compound	melting point (measured) [°C]
Mo (monofilament, along fibre)	2620
PbClF	606
NbCl5	205
Bi2Te3 (R-3m, rhombohedral)	580
UHg3 (incongruent, peritectic decomposition)	390
GeClF3	-66
BaF2	1360
Th	1750
TiMn2 (P63/mmc, MgZn2 type, congruent)	1320
VC0.97	2650
HoGa (congruent)	1280
LiClO3(H2O)3	8.1
Hg3Se2Br2 (congruent)	560
SiO2 (tridymite, metastable melting)	1670
NH2OH(HCl) (solid, melt decomposes)	151
H2SeO4(H2O)	25